Values from experiment

composition, source, unit cell
"Co2SiO4 (Fd-3m, γ (spinel))", lab-measured, a = 8.14 Å
CrBrCl2, lab-measured, "a = 6.06 Å, c = 17.82 Å"
GaS (hP8), lab-measured, "a = 3.585 Å, c = 15.5 Å"
"Co(NH3)6(PF6)2 (Fm-3m, K2PtCl6 type (J1_1))", lab-measured, a = 11.96 Å
"Zn (P63/mmc, hcp)", lab-measured, "a = 2.67 Å, c = 4.966 Å"
Mo2C (cph (L'_3)), lab-measured, a = 3.01 Å
SnS (orthorhombic Cmcm), lab-measured, "a = 4.136 Å, b = 11.488 Å, c = 4.172 Å"
"HCN (I4mm, phase I (tetragonal, high-temperature))", lab-measured, "a = 4.63 Å, c = 4.34 Å"
KHo(PO3)4 (monoclinic), lab-measured, "a = 7.798 Å, b = 12.31 Å, c = 10.551 Å"
InGaBr4 (monoclinic), lab-measured, "a = 13.006 Å, b = 7.356 Å, c = 9.061 Å"
"MnPb2F6 (P42/nbc, powder, tetragonal)", lab-measured, "a = 7.98 Å, c = 16.92 Å"
"ThP2O7 (powder, β, orthorhombic)", lab-measured, "a = 11.612 Å, b = 12.75 Å, c = 7.121 Å"
"CaTiO3 (orthorhombic perovskite, monoclinic pseudocell)", lab-measured, "a = 3.827 Å, b = 3.823 Å, c = 3.827 Å"
"PrNiO3 (R-3c, rhombohedral R-3c, hexagonal axes, 873 K)", lab-measured, "a = 5.461 Å, c = 13.132 Å"
PbNbS3 (orthorhombic), lab-measured, c = 23.85 Å
"K6Sn4(SO4)6Br2 (P63, apatite)", lab-measured, c = 7.67 Å
"CaSO4 (anhydrite, 299 K)", lab-measured, "a = 6.991 Å, b = 6.996 Å, c = 6.238 Å"
"Mg0.985Zn0.015 (polycrystal, hcp, homogenised alloy, 3.96 wt% Zn)", lab-measured, "a = 3.206 Å, c = 5.21 Å"
"Mg5(SiO4)2F2 (chondrodite, P21/b setting, monoclinic angle alpha 109.2 deg)", lab-measured, "a = 4.725 Å, b = 10.249 Å, c = 7.788 Å"
"ScRh3C (Pm-3m, filled Cu3Au type, slightly carbon-deficient ScRh3C1-x, in equilibrium with Rh and C)", lab-measured, a = 4.017 Å
NdFeO3 (293 K), lab-measured, "a = 5.453 Å, b = 5.584 Å, c = 7.768 Å"
Co(H2O)2B2P2O8(OH)2(H2O) (monoclinic), lab-measured, "a = 7.741 Å, b = 14.697 Å, c = 8.222 Å"
YAlO3 (Pbnm setting), lab-measured, "a = 5.172 Å, b = 5.327 Å, c = 7.361 Å"
Co(NH3)6SO4I (J1_1 type), lab-measured, a = 10.73 Å